Cu (solid-vapor, thin wires) was studied experimentally, and its mean surface energy equals 1.7 J/m².
As measured, Cu (in Cu vapour, 1323 K) is found to have a mean surface energy of 1.67 J/m².
Sn (solid, extrapolated to melting point, 505 K) was studied experimentally, and its mean surface energy equals 0.68 J/m².